Experiment gives Sr a melting point of 1040 K.
Experiment gives Sr5(CrO4)3F (apatite) a melting point of 1700 K.
Experiments find that Na2SO4 (I) has a melting point of 1160 K.
Experiment gives Ag2S (cubic) a melting point of 1100 K.
Experiment gives Cu2HgGeS4 a melting point of 1200 K.
Experiments find that U3Si5 (hexagonal) has a melting point of 2040 K.
Experiments find that Dy4Si3O12 has a melting point of 2200 K.
Experiment gives ZrN a melting point of 3220 K.
Experiment gives LiH a melting point of 965 K.
Experiments find that CaMg2 has a melting point of 1000 K.
Experiment gives CdO a melting point of 1700 K.
Experiments find that Ta2Be17 (hexagonal) has a melting point of 2260 K.
Experiment gives Re (hcp) a melting point of 3450 K.
Experiments find that O (γ, cubic) has a melting point of 55 K.
Experiments find that Sm (β) has a melting point of 1340 K.
Experiments find that Tc (P63/mmc, hcp) has a melting point of 2470 K.
Experiments find that TaC0.88 (Fm-3m, B1 (NaCl)) has a melting point of 4250 K.
Experiments find that NaNO3 has a melting point of 583 K.
Experiments find that Mn2SiO4 has a melting point of 1620 K.
Experiment gives Al2Te3 a melting point of 1170 K.
Experiment gives Li2TeO3 a melting point of 993 K.
Experiments find that Fe3O4 (magnetite) has a melting point of 1870 K.
Experiment gives BiBr3 a melting point of 490 K.
Experiment gives CdGeAs2 (tetragonal) a melting point of 943 K.
Experiments find that ReOF5 (β) has a melting point of 314 K.
Experiments find that ZnGeP2 (I-42d, chalcopyrite) has a melting point of 1300 K.
Experiment gives NOF (solid) a melting point of 139 K.
Experiments find that H2O2 (solid) has a melting point of 272 K.
Experiment gives GaS (P63/mmc, hexagonal, layered, congruent) a melting point of 1230 K.
Experiments find that Ag2S has a melting point of 1100 K.
Experiments find that W has a melting point of 3660 K.
Experiments find that BeO has a melting point of 2810 K.